Experimental results

Experiment gives Fe2O3 (R-3c, hematite, paramagnetic above; weakly ferromagnetic at room temperature) a Néel temperature of 677 °C. Experiment gives Cr2O3 (R-3c, α, approximate value) a Néel temperature of 40 °C. Experiment gives Cr a Néel temperature of 40 °C. Experiments find that FeS (troilite) has a Néel temperature of 320 °C. Experiment gives Fe2O3 (α, hematite) a Néel temperature of 680 °C. Experiment gives FeS (troilite) a Néel temperature of 325 °C. Experiments find that MnAl (τ, disordered fcc, near-stoichiometric composition, disordered) has a Néel temperature of 260 °C. Experiments find that Ni0.5Mn0.5 (polycrystal, annealed) has a Néel temperature of 797 °C. Experiment gives Fe2O3 (hematite (α), spin-canted antiferromagnet; given as Curie point of weak ferromagnetism) a Néel temperature of 675 °C. Experiment gives Fe2O3 (R-3c, haematite (corundum structure), canted antiferromagnet; printed as Curie point where weak spontaneous magnetization vanishes) a Néel temperature of 675 °C. Experiment gives Cr a Néel temperature of 37 °C. Experiments find that Fe2O3 (hematite (α), given as Curie point of the parasitic ferromagnetism) has a Néel temperature of 675 °C. Experiments find that Cr has a Néel temperature of 38.5 °C. Experiments find that BiFeO3 (rhombohedrally distorted perovskite) has a Néel temperature of 370 °C. Experiment gives Cr (99.8% Cr) a Néel temperature of 40 °C.